Laboratory data

formula & method & refractive index \\
\hline
BaSO4 (at 589 nm, single value) & experiment & 1.6 \\
Sr0.6Ba0.4Nb2O6 (at 514 nm, in the basal plane) & experiment & 2.4 \\
Sb2O3 (senarmontite, red light) & experiment & 2.1 \\
K2Fe(SO4)2(H2O)6 (at 656 nm, least principal value) & experiment & 1.5 \\
ThO2 (at 435.8 nm) & experiment & 2.1 \\
Na2Cu(SO4)2(H2O)2 (at 589 nm, kroehnkite, single listed value) & experiment & 1.6 \\
BaTiO3 (at 632.8 nm, tetragonal, melt-grown, in the basal plane, 298 K) & experiment & 2.4 \\
C (at 633 nm, diamond) & experiment & 2.4 \\
SbSI (at 633 nm, middle principal value) & experiment & 3.6 \\
GeO2 (hexagonal, in the basal plane) & experiment & 1.7 \\
ZnO (film, at 632.8 nm, sputtered on oxidized Si, laser annealed) & experiment & 2 \\
SiO2 (amorphous, at 589 nm, glass) & experiment & 1.5 \\
NaLiZrSi6O15 (at 589 nm, zektzerite, greatest principal value) & experiment & 1.6 \\
CaF2 (infrared window material) & experiment & 1.4 \\
K2Co(NCO)4 (least principal value) & experiment & 1.5 \\
Be3Al2Si6O18 (at 589 nm, beryl, mean of highest and lowest indices) & experiment & 1.6 \\
ZrSiO4 (at 589 nm, zircon, approximate, natural mineral, in the basal plane) & experiment & 1.9 \\
Ca5Si6O17(H2O)5 (at 589 nm, tobermorite, greatest principal value) & experiment & 1.6 \\
ZrSiO4 (I41/amd, at 589 nm, zircon, high zircon (not metamict), least principal value) & experiment & 1.9 \\
Mn3B4O9 (at 589 nm, greatest principal value, 298 K) & experiment & 1.8 \\
FeAl2(SO4)4(H2O)22 (P2/m, at 589 nm, halotrichite, least principal value) & experiment & 1.5 \\
GaP (F-43m, zincblende, at band-gap photon energy, 298 K) & experiment & 3.5 \\
Fe0.333Zn0.667SO4(H2O)7 (Fe:Zn = 1:2, least principal value) & experiment & 1.5 \\
HoOF (at 589 nm, orthorhombic) & experiment & 1.8 \\